## Sr2FeMoO6 (I4/m, rock-salt-ordered double perovskite)
Experimental results
unit cell: a = 5.571 Å, c = 7.925 Å

## Ti4AlN3 (413 MAX phase)
Experimental results
unit cell: a = 2.99 Å, c = 23.37 Å